## Cr2AlC
Measured results
bulk plasmon energy: 21.7 eV

## C (Fd-3m, diamond)
Measured results
bulk plasmon energy: 33.2 eV

## Be
Measured results
bulk plasmon energy: 18.9 eV

## MgO
Measured results
bulk plasmon energy: 22.3 eV

## Bi (most intense loss band)
Measured results
bulk plasmon energy: 13 eV

## Si3N4 (amorphous, film)
Measured results
bulk plasmon energy: 24 eV

## GaAs
Measured results
bulk plasmon energy: 16.2 eV

## Al2Cu (Ω, precipitate phase in Al alloy)
Measured results
bulk plasmon energy: 14.8 eV